Experimental results

- H2S2O7: melting point (measured) 35 °C